Measured properties

- Si (77 K): density (lab-measured) 2.33 g/cm³
- FeSe2 (Pnnm, ferroselite, directly measured, natural mineral): density (lab-measured) 7.2 g/cm³
- MoF2O2 (298 K): density (lab-measured) 3.49 g/cm³
- Ca3Si6O15(H2O)8 (nekoite): density (lab-measured) 2.21 g/cm³
- FeV2O4 (Fd-3m, spinel): density (lab-measured) 4.89 g/cm³
- Ba2SiS4 (orthorhombic): density (lab-measured) 3.936 g/cm³
- Y3Al5O12 (170 K): density (lab-measured) 4.56 g/cm³
- ZrAl (Cmcm, X-ray density): density (lab-measured) 5.02 g/cm³
- MgAl2O4 (Fd-3m, spinel, bulk density, 298 K): density (lab-measured) 3.578 g/cm³
- Cu2Pb5(SO4)3(CO3)(OH)6 (caledonite): density (lab-measured) 5.76 g/cm³
- Be2BO3(OH) (hambergite, from specific gravity): density (lab-measured) 2.35 g/cm³
- RhGe1.5Se1.5 (skutterudite-type, ordered anions, 298 K): density (lab-measured) 7.03 g/cm³